Experimental results

According to lab measurements, MgO (periclase, macrocrystal, 298.15 K) has a heat capacity of 8.88 cal/(mol K).
According to lab measurements, RbSeH (α, constant Cp from heat content over range, 298 to 420 K) has a heat capacity of 16.4 cal/(mol K).
According to lab measurements, Ca3V2O8 (298 K) has a heat capacity of 60.29 cal/(mol K).
In the laboratory, Cs (298 K) shows a heat capacity of 7.705 cal/(mol K).
In the laboratory, W (298 K) shows a heat capacity of 6 cal/(mol K).
In the laboratory, InI (298 K) shows a heat capacity of 12.394 cal/(mol K).
According to lab measurements, NiO (298 K) has a heat capacity of 10.59 cal/(mol K).
In the laboratory, Al2O3(SiO2)2(H2O)2 (kaolinite tabulated separately, 298 K) shows a heat capacity of 59.141 cal/(mol K).
According to lab measurements, CuS (298 K) has a heat capacity of 11.4 cal/(mol K).
In the laboratory, SbCl3 (mean over 28-69 C, 301 to 342 K) shows a heat capacity of 25.8 cal/(mol K).
According to lab measurements, NbCl5 (298 K) has a heat capacity of 35.4 cal/(mol K).
According to lab measurements, B (beta, 298 K) has a heat capacity of 2.646 cal/(mol K).